By experiment, one obtains for Cu2BaSnSe4 (orthorhombic) a band gap of 1.72 eV.
By experiment, one obtains for TiO2 (Pbca, brookite) a band gap of 3.3 eV.
Measurements on Si (0 K value listed with Varshni parameters, 0 K) yield a band gap of 1.17 eV.
Measurements on Al0.3Ga0.7As yield a band gap of 1.85 eV.
Measurements on TmSe0.32Te0.68 (approximate, 4f-5d gap) yield a band gap of 0.2 eV.
By experiment, one obtains for LaAlO3 (amorphous) a band gap of 5.6 eV.
Measurements on Al0.48In0.52As (lattice matched to InP) yield a band gap of 1.46 eV.
By experiment, one obtains for CdTe (298 K) a band gap of 1.48 eV.